Reported measurements

compound & method & band gap [eV] \\
\hline
GaAs (direct, high-purity undoped, optical absorption, 294 K) & experiment & 1.44 \\
Ba4Ge2PbSe8Br2 (orthorhombic) & experiment & 1.95 \\
ZnO (0 K) & experiment & 3.44 \\
ZnS (approximate) & experiment & 3.77 \\
PtSe2 (P-3m1, film, 1T, bilayer, scanning tunneling spectroscopy) & experiment & 0.62 \\
TiO2 & experiment & 2.9 \\
HgO (300 K) & experiment & 2.21 \\
CdS (hexagonal) & experiment & 2.53 \\
GaP & experiment & 2.27 \\
(In0.74Ga0.26)2O3 (film) & experiment & 4.05 \\
La4(Si5.2Ge2.8O18)(TeO3)4 (triclinic) & experiment & 4.42 \\
Pb2Ti1.5W0.5O6.5 (n-type electrode) & experiment & 2.4 \\
InAs (bulk, 77 K) & experiment & 0.42 \\
Si (from Varshni fit, 300 K) & experiment & 1.12 \\
Tl2SiS3 & experiment & 2.6 \\
GaAs (0 K) & experiment & 1.5 \\